Reported measurements

As measured, Cd2SnO4 (film, 7e+20 carriers per cm³, degenerate n-type, sputtered, from imaginary permittivity, 298 K) is found to have an electron mass of 0.39 m_e.